Laboratory data

Al0.9931Cu0.0069 (polycrystal, for Zn, 714 to 894 K) by measurement -> diffusion prefactor D0 0.13 cm²/s
Zn0.988Al0.012 (for Zn, in the basal plane) by measurement -> diffusion prefactor D0 1.56 cm²/s